Values from experiment

Cd was studied experimentally, and its pressure derivative of the bulk modulus equals 6.6.
As measured, Al2O3 (isothermal) is found to have a pressure derivative of the bulk modulus of 4.1.
As measured, MgSiO3 (majorite, 300 K) is found to have a pressure derivative of the bulk modulus of 5.8.
As measured, CsCl (Pm-3m, isothermal) is found to have a pressure derivative of the bulk modulus of 5.1.
BN (3-coordinated) was studied experimentally, and its pressure derivative of the bulk modulus equals 5.6.
ThS was studied experimentally, and its pressure derivative of the bulk modulus equals 5.
As measured, KCl (Fm-3m, NaCl structure, isothermal pressure derivative of adiabatic modulus, 298 K) is found to have a pressure derivative of the bulk modulus of 5.33.
AlOOH was studied experimentally, and its pressure derivative of the bulk modulus equals 4.7.